Laboratory data

formula, source, activation energy of diffusion [kJ/mol]
"Fe (bcc, Arrhenius fit to two measured temperatures, for C, 773 to 1173 K)", measured, 80
"UO2 (for Xe, 1073 to 1573 K)", measured, 301.45
"Th (β, for Th, 1723 to 1823 K)", measured, 415
"Fe (Fm-3m, γ (fcc), for H)", measured, 50.2